Measured properties

Experiments find that Mg2SiO4 (Pnma, forsterite, 298 K) has a heat capacity of 118 J/(mol K).
Experiments find that Be (polycrystal, commercial grade I-70A) has a heat capacity of 16 J/(mol K).
Experiment gives Na2O (96.76% pure sample, 298 K) a heat capacity of 73 J/(mol K).
Experiment gives BN (ceramic, hexagonal, 298 K) a heat capacity of 20 J/(mol K).
Experiments find that Au (fcc, 298 K) has a heat capacity of 25 J/(mol K).
Experiment gives Ta (mean over the range, 288 to 373 K) a heat capacity of 26 J/(mol K).
Experiment gives Gd3Sc2Ga3O12 (garnet, Nd,Cr-codoped) a heat capacity of 386 J/(mol K).
Experiment gives TaC (298.16 K) a heat capacity of 37 J/(mol K).